compound	superconducting temperature (measured) [K]
La1.8Sr0.2CuO4 (ceramic, transition midpoint, zero field)	36